Experimental results

Researchers measured Na (299 K) and found that its elastic constant C11 is 7.39 GPa.